formula & method & piezoelectric coefficient e33 [C/m²] \\
\hline
ZnO (P63mc, wurtzite) & experiment & 1.3 \\